Measured properties

- CuCN (298 K): density (lab-measured) 2.9 g/cm³
- Na8Al6Si6O24Cl2 (sodalite): density (lab-measured) 2.15 g/cm³
- Ag2MnSnS4 (orthorhombic, calculated from X-ray cell): density (lab-measured) 4.55 g/cm³
- MnBe(PO4)(OH) (väyrynenite): density (lab-measured) 3.22 g/cm³
- BeAl2O4 (chrysoberyl, natural gem, specific gravity): density (lab-measured) 3.73 g/cm³
- Tl (293 K): density (lab-measured) 11.83 g/cm³
- PbAs2S4 (sartorite, measured specific gravity): density (lab-measured) 5.05 g/cm³
- Ca3Fe2Si3O12 (andradite garnet, given as specific gravity): density (lab-measured) 3.86 g/cm³